Reported measurements

TeO3 by measurement -> formation enthalpy -84 kcal/mol
Nb2O5 (298 K) by measurement -> formation enthalpy -454 kcal/mol
InN (298 K) by measurement -> formation enthalpy -4.2 kcal/mol
Fe3C (cementite, 298 K) by measurement -> formation enthalpy 5 kcal/mol
V2O3 (298 K) by measurement -> formation enthalpy -295 kcal/mol
TiCl3 (298 K) by measurement -> formation enthalpy -172 kcal/mol
PuH3 (298 K) by measurement -> formation enthalpy -33 kcal/mol
EuSn3 (Pm-3m, AuCu3 type) by measurement -> formation enthalpy -50 kcal/mol
KO3 (298 K) by measurement -> formation enthalpy -62 kcal/mol
Tb2O3 (298 K) by measurement -> formation enthalpy -437 kcal/mol
PbO (litharge, 298 K) by measurement -> formation enthalpy -52 kcal/mol
BaSiO3 (amorphous, glassy, 298 K) by measurement -> formation enthalpy -376 kcal/mol
Na2Cr2O7 (298 K) by measurement -> formation enthalpy -466 kcal/mol
UO2 by measurement -> formation enthalpy -257 kcal/mol
Be2C (298 K) by measurement -> formation enthalpy -28 kcal/mol
Li2SO4 (α) by measurement -> formation enthalpy -342 kcal/mol
AgNO3 (II, 298 K) by measurement -> formation enthalpy -29 kcal/mol
TlOH (298 K) by measurement -> formation enthalpy -57 kcal/mol
FeSi2 (β-lebeanite, 298 K) by measurement -> formation enthalpy -19 kcal/mol
Ra(IO3)2 (298 K) by measurement -> formation enthalpy -245 kcal/mol
Sb2O3 (298.16 K) by measurement -> formation enthalpy -166 kcal/mol
Th3N4 (298 K) by measurement -> formation enthalpy -310 kcal/mol
Er(IO3)3 (298 K) by measurement -> formation enthalpy -330 kcal/mol
U3Si (298 K) by measurement -> formation enthalpy -25 kcal/mol